Experimental results

| composition | unit cell, measured |
|---|---|
| AuPb2BiTe2S3 (buckhornite) | a = 4.09 Å |
| U (β) | a = 10.75 Å |
| HoAs (Fm-3m, NaCl type) | a = 5.77 Å |
| K2CsHo(PO4)2 (monoclinically distorted glaserite type) | a = 9.8 Å, b = 5.66 Å, c = 8.1 Å |
| Y2Fe6.55Al10.45 (R-3m, Th2Zn17 type) | a = 8.81 Å, c = 12.77 Å |
| CuSe (P63/mmc, α, klockmannite, sub-cell) | a = 3.94 Å, c = 17.25 Å |
| BaPt5 (P6/mmm, CaCu5 type) | a = 5.5 Å, c = 4.34 Å |
| Mn3O4 (I41/amd, hausmannite) | a = 5.76 Å, c = 9.44 Å |
| Nb44Ni6Al36C14 (Fd-3m, eta (filled Ti2Ni type)) | a = 11.73 Å |
| Ni10SiV15 (octagonal quasicrystal, period along eightfold axis) | c = 6.3 Å |
| Ta4SiTe4 | a = 10.54 Å, b = 18.27 Å, c = 4.8 Å |
| K5.69Na0.37Ca1.93Ba0.40Mg0.01Si21.38Al10.55Fe0.02O64(H2O)19.6 (merlinoite, 100 K) | a = 14.07 Å, b = 14.11 Å, c = 9.94 Å |
| CoAs (modderite, Pnam setting) | a = 5.29 Å, b = 5.87 Å, c = 3.49 Å |
| PbFe0.8Mn0.2(VO4)(OH) (čechite) | a = 9.44 Å, b = 7.61 Å, c = 6.1 Å |
| TiCu | a = 3.11 Å, b = 3.11 Å, c = 5.89 Å |
| TaFeTe4 (β, after heating to 450 °C, coexisting with α phase) | a = 3.64 Å |